Values from experiment

When Rh2O3 (III) is measured, the band gap is 1.2 eV.
When Bi2AlTaO7 is measured, the band gap is 2.81 eV.
Researchers measured LiNbO3 (trigonal, 298 K) and found that its band gap is 3.8 eV.
Researchers measured Al2O3 (along c) and found that its band gap is 8.8 eV.
Researchers measured SnO2 (n-type) and found that its band gap is 3.7 eV.
Researchers measured GaN (film, direct, single-crystal film on sapphire, optical absorption edge) and found that its band gap is 3.39 eV.
When SnS2 is measured, the band gap is 2.1 eV.
Researchers measured Ga2Te3 (sphalerite type) and found that its band gap is 1.1 eV.
When TiO2 (pure) is measured, the band gap is 3.2 eV.
When Ba0.03Sr0.97TiO3 (thermal gap, extrapolated to 0 K from 800-1100 C data, conductivity minimum vs 1/T, 0 K) is measured, the band gap is 3.35 eV.
Researchers measured HfS2 (bulk) and found that its band gap is 2.0 eV.
When CdS (F-43m, zincblende, 298 K) is measured, the band gap is 2.46 eV.